Values from experiment

LiBi (P4/mmm, tetragonal) was studied experimentally, and its density equals 7.43 g/cm³.
As measured, HgSb4S8 (C2/c, livingstonite, synthetic) is found to have a density of 4.88 g/cm³.
As measured, BaSO4 (barytes, specific gravity) is found to have a density of 4.5 g/cm³.
As measured, NaAl3Si3O10(OH)2 (paragonite, natural mineral) is found to have a density of 2.85 g/cm³.
As measured, Ag2BaSnS4 (orthorhombic, directly measured density) is found to have a density of 4.994 g/cm³.
AgTe (orthorhombic) was studied experimentally, and its density equals 7.61 g/cm³.
As measured, Ga7Sb7Te8Cl26 (triclinic, calculated from X-ray cell, 123 K) is found to have a density of 3.74 g/cm³.
As measured, MgCaAl(PO4)2(OH)(H2O)4 (overite, orthorhombic) is found to have a density of 2.53 g/cm³.
Al(OH)3 (monoclinic) was studied experimentally, and its density equals 2.423 g/cm³.
Sr (fcc, 293 K) was studied experimentally, and its density equals 2.54 g/cm³.
As measured, HfS2 is found to have a density of 6 g/cm³.
ThO2 (fcc) was studied experimentally, and its density equals 10.05 g/cm³.
As measured, SiC (β, cubic, theoretical density) is found to have a density of 3.21 g/cm³.
TiO2 (I41/amd, anatase) was studied experimentally, and its density equals 3.82 g/cm³.
As measured, UTi2O6 (C2/m, brannerite) is found to have a density of 6.36 g/cm³.
Mn3B7O13Cl (Pca21, chambersite, calculated from X-ray cell) was studied experimentally, and its density equals 3.48 g/cm³.
LiAlSi2O6 (C2/c, spodumene, natural crystal) was studied experimentally, and its density equals 3.163 g/cm³.
CaCO3 (vaterite) was studied experimentally, and its density equals 2.65 g/cm³.
CaO (Fm-3m, B1) was studied experimentally, and its density equals 3.4 g/cm³.
As measured, Mg3(AsO4)2(H2O)8 (hoernesite, natural, Fiano) is found to have a density of 2.57 g/cm³.
Cu(NH3)6I2 was studied experimentally, and its density equals 2.14 g/cm³.
Ca(UO2)6(CO3)5(OH)4(H2O)6 (sharpite, calculated from X-ray cell) was studied experimentally, and its density equals 4.61 g/cm³.
As measured, IrB0.9 is found to have a density of 17.3 g/cm³.
BaSi2 (Pnma, orthorhombic BaSi2 type) was studied experimentally, and its density equals 3.68 g/cm³.
As measured, CuS (covellite, specific gravity) is found to have a density of 4.6 g/cm³.
CoBr2(H2O)2 (C2/m, X-ray density, 298 K) was studied experimentally, and its density equals 3.388 g/cm³.
W (polycrystal, hot-pressed) was studied experimentally, and its density equals 19.3 g/cm³.
As measured, BaTaS3 (P63/mmc, hexagonal, BaVS3 type) is found to have a density of 5.8 g/cm³.
As measured, Na5Al3(AsO3(OH))4(AsO2(OH)2)2(SO4)2(H2O)4 (juansilvaite) is found to have a density of 3.01 g/cm³.
Cu2Ca2Si3O10(H2O)2 (P21/m, kinoite, calculated from unit cell) was studied experimentally, and its density equals 3.193 g/cm³.
As measured, Ca5(SiO4)2F2 (P21/c, reinhardbraunsite (humite group), P2_1/b, synthetic F end member) is found to have a density of 2.92 g/cm³.
PbGeO3 was studied experimentally, and its density equals 6.54 g/cm³.